Experimental results

In the laboratory, CoP (298 K) shows a formation enthalpy of -38 kcal/mol. In the laboratory, Ag2C2 (298 K) shows a formation enthalpy of 84.5 kcal/mol.